## Ta2O5 (powder, from absorption band edge, UV-visible diffuse reflectance, 298 K)
Measured results
optical gap: 3.9 eV